Reported measurements

Task: give the experimental result for Sb (measurement temperature between 1 and 300 K).
Answer: bulk modulus 38.3 GPa

Task: give the experimental result for DyMnO3 (orthorhombic).
Answer: bulk modulus 192 GPa

Q: What bulk modulus has been measured for Ti3SiC2 (polycrystal, 298 K)?
A: 185.6 GPa.

Task: give the experimental result for Pd (Fm-3m, fcc).
Answer: bulk modulus 190.9 GPa

Task: give the experimental result for Er.
Answer: bulk modulus 44.9 GPa

Q: What bulk modulus has been measured for FeO (Fm-3m, wüstite, isothermal, K' fixed at 4, 298 K)?
A: 153 GPa.

Task: give the experimental result for Al (isothermal).
Answer: bulk modulus 76.4 GPa

Task: give the experimental result for Ag2Al2Si3O10(H2O)2 (powder, natrolite, ambient phase below 0.88 GPa, N2 pressure medium, B' fixed at 4).
Answer: bulk modulus 42 GPa

Task: give the experimental result for Os (P63/mmc, hcp).
Answer: bulk modulus 411 GPa

Task: give the experimental result for Ba0.075Sr0.025Yb0.1Co4Sb12 (Im-3, polycrystal, skutterudite, 99.4% dense, 298 K).
Answer: bulk modulus 86 GPa

Task: give the experimental result for SiO2 (P42/mnm, stishovite, isothermal, linear P-V fit, 298 K).
Answer: bulk modulus 300 GPa

Task: give the experimental result for Co (hexagonal, adiabatic, from single-crystal elastic constants, Voigt average, 298 K).
Answer: bulk modulus 189.8 GPa

Task: give the experimental result for ZrO2 (OI).
Answer: bulk modulus 290 GPa

Q: What bulk modulus has been measured for Ag11In4Sb57Te28 (R-3m, A7, Birch-Murnaghan fit)?
A: 44.3 GPa.

Q: What bulk modulus has been measured for Al2O3 (isothermal, 1800 K)?
A: 204.7 GPa.

Task: give the experimental result for Ti.
Answer: bulk modulus 107.5 GPa